BaCuSeF possesses a band gap of approximately 3.0 eV. BaCuTeF is known to have a band gap of approximately 2.3 eV.